Measured properties

composition	activation energy of diffusion (lab-measured) [eV]
Ni (for Ni)	3
Fe (gamma (fcc), for C)	1.5
Ni (impeded interstitial (dissociative) mechanism, no irradiation, for He)	0.81
Fe3O4 (magnetite, mean composition Fe2.993O4, in argon with water vapour, for Fe, 1072 to 1260 K)	2.4
GaAs (for Au, 1013 to 1298 K)	1
InP (furnace anneal, Zn3P2 film source with Al2O3 cap, for Zn, 773 to 873 K)	1.4
GaAs (apparent activation energy, for Cr)	3.4
ZnSe (for Ga, 973 to 1123 K)	1.3
Li2SO4 (face-centred cubic, for Ag, 863 to 1093 K)	0.3
Si (above about 800 C, for Ga)	3.5
Ti (β, for O, 1223 to 1688 K)	2.1
Mg2SiO4 (buffer not determined, for Si, 1303 to 1777 K)	3.1